Bandgap
- SrPt2As2: 0 eV
- PtGa2: 0 eV
- ScPt2: 0 eV
- CePtSi3: 0 eV